Laboratory data

[experimental] H2O (ice): heat capacity = 37.6 J/(mol K)
[experimental] W (293 K): heat capacity = 24.7 J/(mol K)
[experimental] AlN (300 K): heat capacity = 32 J/(mol K)
[experimental] Np: heat capacity = 28.4 J/(mol K)
[experimental] CaCO3 (293 K): heat capacity = 81 J/(mol K)
[experimental] Ca (mean over the range, 273 to 373 K): heat capacity = 26.3 J/(mol K)
[experimental] Na2SO4 (293 K): heat capacity = 131 J/(mol K)
[experimental] Cr3C2 (298.15 K): heat capacity = 98.5 J/(mol K)